Researchers measured KI (5s, relative to conduction band bottom, for I) and found that its core-level binding energy is 17.2 eV.
Researchers measured LiMn2O4 (spinel, Li 1s, referenced to C 1s at 284.5 eV, for Li) and found that its core-level binding energy is 55 eV.